Measurements on Ti (P63/mmc, hcp) yield a Young's modulus of 120 GPa.

Measurements on Co yield a Young's modulus of 206 GPa.

Measurements on Zn (polycrystal, hcp) yield a Young's modulus of 100.7 GPa.

Measurements on AlN (hexagonal, 1273 K) yield a Young's modulus of 317.4 GPa.

By experiment, one obtains for Si3N4 (ceramic, dense ceramic, bulk density 3.31 g/cm3) a Young's modulus of 311 GPa.

Measurements on SiO2 (hexagonal) yield a Young's modulus of 94 GPa.

Measurements on Te (polycrystal) yield a Young's modulus of 40 GPa.

Measurements on Ti (0% porosity) yield a Young's modulus of 110 GPa.

Measurements on Ti (298 K) yield a Young's modulus of 110.4 GPa.

Measurements on TiC yield a Young's modulus of 470 GPa.

By experiment, one obtains for Ni5Si3 a Young's modulus of 176.58 GPa.

Measurements on SiC (dynamic, at 120 kHz, 293 K) yield a Young's modulus of 450 GPa.

By experiment, one obtains for La0.5Sr0.5Co0.5Fe0.5O3 (ceramic, oxygen-deficient, 3-delta) a Young's modulus of 131 GPa.

Measurements on Th (fcc, 298 K) yield a Young's modulus of 71 GPa.

By experiment, one obtains for Pd (polycrystal) a Young's modulus of 115.2 GPa.

By experiment, one obtains for Ti (polycrystal, annealed) a Young's modulus of 113 GPa.

By experiment, one obtains for Ni3Si (film, average for polycrystalline thin film) a Young's modulus of 139 GPa.

Measurements on Al (commercially pure) yield a Young's modulus of 68.9 GPa.

Measurements on BaAl2Si2O8 (ceramic, celsian, flexural modulus, 1088 K) yield a Young's modulus of 94 GPa.

Measurements on Ni75Si8B17 (amorphous) yield a Young's modulus of 103 GPa.

By experiment, one obtains for AlN (1673 K) a Young's modulus of 275.57 GPa.

Measurements on W (fibre or wire) yield a Young's modulus of 413 GPa.

By experiment, one obtains for Fe (from single-crystal elastic compliances, along [100], 298 K) a Young's modulus of 125 GPa.

Measurements on Si (along [110]) yield a Young's modulus of 170 GPa.